Reported measurements

Measurements on Na2SnS3 (α (low-temperature), monoclinic, experimental density) yield a density of 3.39 g/cm³. By experiment, one obtains for Pb5(VO4)3Cl (vanadinite) a density of 7 g/cm³.